Experiment gives Cu (polycrystal, annealed, 293 K) a Young's modulus of 118 GPa.
Experiments find that Mg (polycrystal, extruded) has a Young's modulus of 43 GPa.
Experiment gives Sc (hcp) a Young's modulus of 74 GPa.
Experiments find that SiO2 (amorphous) has a Young's modulus of 72 GPa.
Experiments find that WC has a Young's modulus of 713 GPa.
Experiments find that Fe (bcc, along [100]) has a Young's modulus of 132 GPa.
Experiments find that Gd2O3 (cubic) has a Young's modulus of 124 GPa.
Experiments find that Zn (polycrystal, textured rolled sheet, 0.28 mm thick, along transverse direction) has a Young's modulus of 99 GPa.
Experiments find that Ti0.7Nb0.3 (polycrystal, β, annealed 800 °C, water quenched) has a Young's modulus of 66 GPa.
Experiments find that W (polycrystal, random orientation) has a Young's modulus of 408 GPa.
Experiment gives Al2O3 (ceramic, about 5% porosity) a Young's modulus of 370 GPa.
Experiment gives Ti2AlC0.5N0.5 (MAX phase, hexagonal) a Young's modulus of 290 GPa.
Experiment gives SiC (sample density 3100 kg/m3, 293 K) a Young's modulus of 410 GPa.
Experiments find that Al2O3 has a Young's modulus of 379 GPa.
Experiments find that Al2O3 (R-3c, ceramic, α, 99.9% pure, 3.96 g/cm3, grain size 1-6 um) has a Young's modulus of 366 GPa.
Experiments find that Si3B3N7C4 (amorphous, polymer-derived, bulk density 1.92 g/cm3) has a Young's modulus of 107 GPa.
Experiments find that Sb (rhomboedrisch) has a Young's modulus of 56 GPa.
Experiment gives Th (polycrystal, 298 K) a Young's modulus of 78 GPa.
Experiments find that WC has a Young's modulus of 686 GPa.
Experiment gives C (graphene, graphene trilayer, in the basal plane) a Young's modulus of 980 GPa.
Experiments find that KAl2(AlSi3O10)(OH)2 (mica, basal plane) has a Young's modulus of 170 GPa.
Experiments find that TiC (ceramic, 96% dense) has a Young's modulus of 430 GPa.
Experiment gives (ZrO2)0.98(Y2O3)0.02 (ceramic, hot-pressed, density 6.038 g/cm3) a Young's modulus of 213 GPa.
Experiment gives Cu a Young's modulus of 123 GPa.
Experiment gives CsNiCl3 (from measured elastic compliances, 1/s11, in the basal plane) a Young's modulus of 30 GPa.
Experiment gives TiN (ceramic, dense ceramic, 298 K) a Young's modulus of 436 GPa.
Experiments find that Nb (cubic, 298 K) has a Young's modulus of 103 GPa.
Experiments find that Pt (polycrystal, cast rod) has a Young's modulus of 168 GPa.
Experiments find that Mo (300 K) has a Young's modulus of 319 GPa.
Experiments find that Y2O3 (polycrystal, 293 K) has a Young's modulus of 173 GPa.
Experiment gives UO2 (polycrystal, cubic, 293 K) a Young's modulus of 230 GPa.
Experiments find that B4C (whisker, along its axis) has a Young's modulus of 490 GPa.